Experimental results

- Cu (heat capacity taken from Debye model, 298 K): Grüneisen parameter (experimental) 2.1
- InP (high-temperature value): Grüneisen parameter (experimental) 0.6
- MgAl2O4 (Fd-3m, spinel, high-temperature limit): Grüneisen parameter (experimental) 1.4
- Sc (P63/mmc, hcp, lattice part): Grüneisen parameter (experimental) 1.2
- Mn: Grüneisen parameter (experimental) 2.4
- C (graphite, along c): Grüneisen parameter (experimental) 0.38
- CdF2 (Fm-3m, fluorite, thermodynamic, from thermal expansion, compressibility and specific heat): Grüneisen parameter (experimental) 2.2
- CaF2 (Fm-3m, fluorite, 273.15 K): Grüneisen parameter (experimental) 1.7